Laboratory data

Q: What density has been measured for KSCN (Pbcm, orthorhombic)?
A: 1.886 g/cm³.

Task: give the experimental result for Na2Ca2Al6Si9O30(H2O)8 (mesolite, calculated from X-ray cell and analysis).
Answer: density 2.28 g/cm³